Experimental results

- ZnGeP2 (at 1060 nm, along c, 293 K): refractive index (measured) 3.28
- NaIO4 (I41/a, at 589 nm, H0_4, tetragonal, in the basal plane): refractive index (measured) 1.705
- HFe(SO4)2(H2O)4 (at 589 nm, rhomboclase, natural crystal, greatest principal value): refractive index (measured) 1.638
- FeSi2 (film, at 6199 nm, β, orthorhombic, epitaxial on Si): refractive index (measured) 5.706
- SiO2 (amorphous, at 3500 nm, synthetic fused silica, Suprasil): refractive index (measured) 1.4059
- Nb (at 1000 nm, crystalline bulk): refractive index (measured) 1.52
- CdSe (300 K): refractive index (measured) 2.5
- Fe9(PO4)4(OH)12 (Pbcm, at 589 nm, laubmannite, middle principal value): refractive index (measured) 1.847